Values from experiment

[measured] KH2AsO4 (paraelectric, point group -42m, r41, unclamped): Pockels coefficient = 12.5 pm/V
[measured] RbH2PO4 (tetragonal, r41, unclamped): Pockels coefficient = 10.3 pm/V
[measured] Ba2NaNb5O15 (at 632.8 nm, r23, unclamped): Pockels coefficient = 13.5 pm/V
[measured] LiTaO3 (effective r_c = (n3/n1)^3 r33 - r13, unclamped): Pockels coefficient = 22 pm/V
[measured] KH2AsO4 (r41): Pockels coefficient = 12.5 pm/V
[measured] RbH2PO4 (at 546 nm, r63): Pockels coefficient = -14 pm/V
[measured] Ag3AsS3 (at 632.8 nm, proustite, r22, unclamped): Pockels coefficient = 3.2 pm/V
[measured] Sr0.75Ba0.25Nb2O6 (at 633 nm, r33, unclamped, absolute value): Pockels coefficient = 1340 pm/V
[measured] ZnTe (at 690 nm, cubic (-43m), r41): Pockels coefficient = 3.97 pm/V
[measured] Sr0.75Ba0.25Nb2O6 (at 633 nm, 4mm, effective rc, unclamped): Pockels coefficient = 1400 pm/V
[measured] LiNbO3 (at 1150 nm, r22, unclamped): Pockels coefficient = 5.7 pm/V
[measured] KNbO3 (at 632.8 nm, orthorhombic mm2, r42, clamped): Pockels coefficient = 360 pm/V